Reported measurements

- CoF2 (tetragonal): formation enthalpy (measured) -666 kJ/mol
- CuZn (ordered): formation enthalpy (measured) -24 kJ/mol
- Th2S3 (Pnma, 298.15 K): formation enthalpy (measured) -1080 kJ/mol
- NaH2PO4 (298 K): formation enthalpy (measured) -1540 kJ/mol
- CdSO4 (298 K): formation enthalpy (measured) -927 kJ/mol
- AuCl3 (298 K): formation enthalpy (measured) -121 kJ/mol
- BeSeO4(H2O)4 (298.15 K): formation enthalpy (measured) -2110 kJ/mol
- PbO2: formation enthalpy (measured) -276 kJ/mol
- CrS (298 K): formation enthalpy (measured) -156 kJ/mol
- PdSi: formation enthalpy (measured) -54 kJ/mol
- MgAl2O4 (298 K): formation enthalpy (measured) -2310 kJ/mol
- HgS (yellow, 298 K): formation enthalpy (measured) -54 kJ/mol
- KBr (cubic, 298 K): formation enthalpy (measured) -394 kJ/mol
- ThN (298 K): formation enthalpy (measured) -391 kJ/mol
- La2Al2O6 (298 K): formation enthalpy (measured) -3590 kJ/mol
- Fe3C (orthorhombic, 298 K): formation enthalpy (measured) 21 kJ/mol